composition & method & refractive index \\
\hline
Na3HP2O6(H2O)9 (at 535 nm, middle principal value) & experiment & 1.4769 \\
ZnS (at 193 nm, cubic, 298 K) & experiment & 2.2 \\
Sb (at 10000 nm, along c) & experiment & 5.0755 \\
AgInS2 (I-42d, chalcopyrite) & experiment & 2.5 \\
Nb2O5 (film, at 550 nm, reactive low-voltage ion plated, unheated substrate) & experiment & 2.4 \\
Y2O2S & experiment & 2.16 \\
NaAlSi3O8 (at 589 nm, low albite (triclinic, ordered), middle principal value) & experiment & 1.532 \\
CuSO4(H2O)5 (at 589 nm, chalcanthite, greatest principal value) & experiment & 1.5435 \\
Cs4Th(NCS)8(H2O)2 (P21/c, at 589 nm, monoclinic, least principal value) & experiment & 1.668 \\
H2O (at 690.7 nm, ice, hexagonal, in the basal plane, 268.65 to 272.15 K) & experiment & 1.3066 \\
Mg2SiO4 (Pnma, at 589 nm, forsterite, middle principal value) & experiment & 1.651 \\
SnO2 (P42/mnm, at 589 nm, cassiterite, greatest principal value) & experiment & 2.091 \\
CsI (Na-doped, 298 K) & experiment & 1.84 \\
Na2Si4O9 (Pa-3, at 589 nm, ertixiite) & experiment & 1.502 \\
(NPCl2)4 (at 589 nm, along c, 298 K) & experiment & 1.675 \\
SnO2 (P42/mnm, at 496 nm, cassiterite, along c) & experiment & 2.1188 \\
KI (at 10020 nm, 298 K) & experiment & 1.6201 \\
CrSi2 (film, at 193.7 nm, polycrystalline film) & experiment & 1.214 \\
SiO2 (P222, at 589 nm, low tridymite, least principal value) & experiment & 1.478 \\
Na2Ti2Si2O9 (Pbcn, at 589 nm, lorenzenite, middle principal value) & experiment & 2.01 \\
Rb2Fe(SO4)2(H2O)6 (at 431 nm, middle principal value) & experiment & 1.4978 \\
MgF2 (at 410 nm) & experiment & 1.383 \\
FeSi2 & experiment & 3.991 \\
Na2CO3 (C2/m, at 589 nm, natrite, least principal value) & experiment & 1.41 \\